Measured properties

- NaCl (table mostly at 300 K): electronic permittivity (experimental) 2.2
- LiCl (from n squared): electronic permittivity (experimental) 2.8